{"formula": "K2MoOS3(KCl)", "source": "experimental", "unit cell": "a = 12.36 Å, b = 12.48 Å, c = 6.29 Å"}
{"formula": "RbB2P2O8(OH) (monoclinic)", "source": "experimental", "unit cell": "a = 6.762 Å, b = 12.173 Å, c = 8.85 Å"}